## Al (chemical diffusion, 0-0.215 at.% Cu, for Cu, 778 to 908 K)
Measured results
diffusion prefactor D0: 0.29 cm²/s

## TiAl (γ, 53-56 at.% Al, derived via Darken-Manning equation, not tracer, for Al)
Measured results
diffusion prefactor D0: 211 cm²/s

## Fe0.75Mn0.25 (chemical interdiffusion coefficient, for Mn, 1123 to 1573 K)
Measured results
diffusion prefactor D0: 0.072 cm²/s

## Ta (above 0 C, dilute H, for H)
Measured results
diffusion prefactor D0: 0.00044 cm²/s

## Cr0.81Fe0.19 (for Fe, 1273 to 1423 K)
Measured results
diffusion prefactor D0: 1 cm²/s

## Th (alpha, for Pa, 963 to 1183 K)
Measured results
diffusion prefactor D0: 130 cm²/s

## GaP (for Co, 1123 to 1373 K)
Measured results
diffusion prefactor D0: 0.0028 cm²/s

## Be (for Ag, in the basal plane, 929 to 1170 K)
Measured results
diffusion prefactor D0: 1.8 cm²/s

## CaSiO3 (β, preliminary data, for Ca)
Measured results
diffusion prefactor D0: 0.2 cm²/s

## GaSb (for In, 593 to 923 K)
Measured results
diffusion prefactor D0: 1.2e-07 cm²/s

## ZnS (for Au)
Measured results
diffusion prefactor D0: 0.000175 cm²/s

## Fe (polycrystal, γ, for Mn, 1193 to 1553 K)
Measured results
diffusion prefactor D0: 0.16 cm²/s

## Ti (P63/mmc, α, 0-1.5 at.% C, for C, 973 to 1153 K)
Measured results
diffusion prefactor D0: 5.06 cm²/s

## CoO (paired with activation energy 398 kJ/mol, for O)
Measured results
diffusion prefactor D0: 50 cm²/s

## Ag0.869Cu0.131 (for Ag, 998 to 1103 K)
Measured results
diffusion prefactor D0: 0.04 cm²/s

## Zr0.995Mn0.005 (polycrystal, for Zr, 1173 to 1473 K)
Measured results
diffusion prefactor D0: 7.1e-05 cm²/s